Values from experiment

Experiments find that MnP has a Curie temperature of 291 K.
Experiments find that La0.75Ba0.1Ag0.15MnO3 has a Curie temperature of 315 K.
Experiment gives RbNi0.7Co0.3F3 a Curie temperature of 109 K.
Experiments find that Eu3Fe5O12 has a Curie temperature of 563 K.
Experiment gives FeCr2O4 (spinel, tetragonally distorted below 135 K) a Curie temperature of 90 K.
Experiment gives La0.7Ca0.1MnO3 (polycrystal, Ca-deficient, nominal composition) a Curie temperature of 180 K.
Experiment gives NpAl2 a Curie temperature of 55.8 K.
Experiment gives Eu8Ga16Ge30 (Pm-3n, type-I clathrate) a Curie temperature of 35 K.
Experiment gives Ni (Fm-3m, fcc) a Curie temperature of 630 K.
Experiment gives Pd2MnGe (Fm-3m, L2_1, additional phase present) a Curie temperature of 170 K.
Experiment gives Cu1.5Mn1.5O4 (spinel) a Curie temperature of 80 K.
Experiments find that ZrZn1.9 has a Curie temperature of 27.5 K.
Experiment gives LuFe2 (Fd-3m, C15) a Curie temperature of 562 K.
Experiment gives RbNi0.75Co0.25F3 (6H) a Curie temperature of 115 K.
Experiment gives MnCr2S3Se (Fd-3m, spinel) a Curie temperature of 63 K.
Experiments find that Tb0.9Y0.1Co3B2 (read from a figure) has a Curie temperature of 26.5 K.
Experiment gives Eu8Ga16Ge30 (I-43m, type-VIII clathrate, approximate value) a Curie temperature of 13 K.
Experiment gives Eu0.1La0.9Al2 a Curie temperature of 11 K.
Experiments find that Gd6(Mn0.6Fe0.4)23 has a Curie temperature of 120 K.
Experiment gives Mn0.005Cr0.995O2 (P42/mnm, rutile) a Curie temperature of 400 K.
Experiment gives Nd3Fe4.1Sc0.9O12 (approximate) a Curie temperature of 320 K.
Experiment gives MnCo2O4 a Curie temperature of 203 K.
Experiment gives La0.67Ca0.275Sr0.055MnO3 (perovskite) a Curie temperature of 285 K.
Experiments find that GdFe10.8W1.2 (I4/mmm, ThMn12 type) has a Curie temperature of 570 K.